Laboratory data

Task: give the experimental result for ZnS (zincblende, wurtzite, direct, 300 K).
Answer: band gap 3.6 eV

Q: What band gap has been measured for Al2O3 (R-3c, sapphire, 300 K)?
A: 9.0 eV.

Task: give the experimental result for Ga0.73In0.27P (at direct-indirect crossover, read from the measured composition trend, electroluminescence).
Answer: band gap 2.26 eV

Q: What band gap has been measured for PbTe (cubic, 300 K)?
A: 0.29 eV.